[measured] VO2 (fit above the 350 K transition, corrected for 3% V2O3 impurity, 362 to 680 K): Curie-Weiss temperature = -720 K
[measured] GdZn2 (Imma, KHg2 type): Curie-Weiss temperature = 70 K
[measured] Ag (nuclear spins, corrected to spherical specimen): Curie-Weiss temperature = -4.4e-09 K
[measured] RbFeF3: Curie-Weiss temperature = -88 K
[measured] UO2 (Fm-3m, CaF2 type): Curie-Weiss temperature = -220 K
[measured] TmNi2Si2: Curie-Weiss temperature = 6.5 K
[measured] RbO3: Curie-Weiss temperature = -23 K
[measured] NdIr4P9Ge3 (Im-3, filled skutterudite): Curie-Weiss temperature = -2.28 K
[measured] TlMnF4(H2O) (C2/c): Curie-Weiss temperature = -40 K
[measured] EuHg5: Curie-Weiss temperature = 10 K
[measured] (Rh0.2Pd0.8)0.99Fe0.01 (Fm-3m, fcc, modified Curie-Weiss fit, moment scaled with matrix susceptibility): Curie-Weiss temperature = 14 K
[measured] Li3Mg2RuO6 (Fddd, ordered NaCl type, Fddd, Curie-Weiss law above 100 K): Curie-Weiss temperature = -109 K
[measured] NdIr4B4 (P42/n, NdCo4B4 type): Curie-Weiss temperature = 19 K
[measured] Na2Nd2Pb6(PO4)6Cl2 (P63/m, powder, apatite, Curie-Weiss fit above 140 K): Curie-Weiss temperature = -35.5 K
[measured] HoH2.93 (hexagonal, hcp Ho sublattice): Curie-Weiss temperature = -8 K
[measured] Cr0.018Au0.982 (approximate, spin-glass alloy): Curie-Weiss temperature = -11 K
[measured] Ba4Ir3O10 (monoclinic, along c, 100 to 350 K): Curie-Weiss temperature = -169 K
[measured] FeGe (P6/mmm, CoSn type (B35)): Curie-Weiss temperature = 220 K
[measured] Cr2S3 (R-3, β): Curie-Weiss temperature = -636 K
[measured] La0.5Eu0.5B6: Curie-Weiss temperature = -10 K
[measured] DyCu2Ge2: Curie-Weiss temperature = -15 K
[measured] Tb2(SO4)3 (293 to 630 K): Curie-Weiss temperature = -2.3 K
[measured] Cs2VCl6 (Curie-Weiss fit to susceptibility): Curie-Weiss temperature = -138 K
[measured] MnSc2S4 (Fd-3m, spinel): Curie-Weiss temperature = -21 K
[measured] CeS1.457 (I-43d, Th3P4 type): Curie-Weiss temperature = -85 K
[measured] CeCd2 (P6/mmm, AlB2 type): Curie-Weiss temperature = -75 K
[measured] La12Fe57.5As41 (Pmmn, modified Curie-Weiss fit 150-300 K, 0.5 T parallel to ac plane): Curie-Weiss temperature = 128.5 K
[measured] Gd3Mn2GaGe2O12 (Ia-3d, ceramic, garnet, linear extrapolation from above 35 K): Curie-Weiss temperature = -8 K
[measured] UCo2 (Laves phase, Curie-Weiss fit over 50-290 K): Curie-Weiss temperature = -505 K
[measured] MgMnO3 (high-pressure phase): Curie-Weiss temperature = -36 K
[measured] LiZn0.5Mn1.5O4 (spinel): Curie-Weiss temperature = 35 K
[measured] Mn0.005Ag0.995 (approximate, spin-glass alloy): Curie-Weiss temperature = 1 K